Laboratory data

When Ce(OH)2Cl (1s monoclinic) is measured, the monoclinic angle β is 113.5 °. When CoGe (monoclinic) is measured, the monoclinic angle β is 101.1 °. Researchers measured LaPO4 (monazite) and found that its monoclinic angle β is 103.63 °. Researchers measured Sr3Si6O3N8 (powder, monoclinic, approximate composition SrSi2ON8/3) and found that its monoclinic angle β is 91.87 °. When Na3K6Ti2Al2Si8O26Cl3 (altisite, 293 K) is measured, the monoclinic angle β is 105.34 °. When Cd2UO5 is measured, the monoclinic angle β is 110.52 °. Researchers measured Ni3Sn4 and found that its monoclinic angle β is 105.5 °. Researchers measured KMnF4(H2O) (C2/c setting, 298 K) and found that its monoclinic angle β is 104.74 °. When KAl3Si3O10(OH)2 (powder, muscovite, natural sample, 293 K) is measured, the monoclinic angle β is 95.784 °. Researchers measured Ni5(OH)4(AsO4)2 (reppiaite type) and found that its monoclinic angle β is 98.7 °. Researchers measured Mg2(PO4)F (wagnerite) and found that its monoclinic angle β is 108.3 °. When K3In(PO4)2 (monoclinic) is measured, the monoclinic angle β is 90.124 °. When (NH4)2V6O16 is measured, the monoclinic angle β is 96.43 °. Researchers measured BaMnVF7 (high-pressure polymorph, BaMnGaF7 type) and found that its monoclinic angle β is 91.03 °. Researchers measured NdAg(PO3)4 (type II) and found that its monoclinic angle β is 90.48 °. When NiCl2(H2O)6 (nickelbischofite, I2/m setting) is measured, the monoclinic angle β is 97.22 °. When K2SO4(SbF3)2 (monoclinic) is measured, the monoclinic angle β is 103.14 °. Researchers measured Cs2Pd3Se4 (monoclinic, Cs2Pd3S4 type) and found that its monoclinic angle β is 120.41 °. Researchers measured XeF3(SbF6) (monoclinic) and found that its monoclinic angle β is 103.1 °. When AgPb7Sb5S15 (chukotkaite, monoclinic) is measured, the monoclinic angle β is 90.525 °. Researchers measured Pm2O3 (B-type) and found that its monoclinic angle β is 100.5 °. Researchers measured TaSe3 (monoclinic) and found that its monoclinic angle β is 106.26 °. When Nd0.3Ho2.7Fe21.2Co6V1.8 (Nd3(Fe,Ti)29 type) is measured, the monoclinic angle β is 96.649 °. Researchers measured Sc5Cl8C and found that its monoclinic angle β is 130.11 °. Researchers measured (H(H2O)2)2Tc8Br14 and found that its monoclinic angle β is 105.94 °. Researchers measured Pb12.65Sb11.35S28.35Cl2.65 (monoclinic) and found that its monoclinic angle β is 96.34 °. Researchers measured Li3V2(PO4)3 (monoclinic) and found that its monoclinic angle β is 90.609 °. Researchers measured Mg2(B6O7(OH)6)2(H2O)9 (admontite) and found that its monoclinic angle β is 109.68 °. Researchers measured Cu3(CO3)2(OH)2 (azurite) and found that its monoclinic angle β is 92.48 °. Researchers measured Cu3Ge (ε1, distorted monoclinic) and found that its monoclinic angle β is 89.7 °. Researchers measured Er2O2SO4 (powder) and found that its monoclinic angle β is 107.4 °. When Tm2S2O is measured, the monoclinic angle β is 99.844 °.